| formula | melting point [K], measured |
|---|---|
| CO (solid) | 68 |
| SrF2 | 1750 |
| UN | 3070 |
| LiH (fcc) | 960 |
| W (approximate) | 3650 |
| SnS2 (P-3m1, trigonal) | 1140 |
| KOH | 673 |
| HI (tetragonal) | 222 |
| NaCd2 | 655 |
| Pd (99.5% pure) | 1830 |
| Al2O3 (99% Al2O3 refractory) | 2290 |
| S2F10 | 220 |